Experimental results

compound	elastic constant C12 (measured) [GPa]
GaSb (F-43m, sphalerite, 298 K)	40
Re (P63/mmc, hcp, 298 K)	270
KNbO3 (orthorhombic, constant electric field, 298 K)	102
Cr (Im-3m, bcc, 298 K)	68
Rh (Fm-3m, fcc, 300 K)	194
KF (Fm-3m, NaCl structure, adiabatic, 298 K)	15
Y3Fe5O12 (cubic, 298 K)	111
Cu0.99Ge0.01	121
Be2SiO4 (R-3, phenacite, 298 K)	148
GaN (P63mc, wurtzite)	143
U (α, 298 K)	46
Al70Pd24Mn6 (icosahedral quasicrystal, 298 K)	75